Values from experiment

TiO (Fm-3m, NaCl type, 298 K) | experimental | unit cell a = 4.18 Å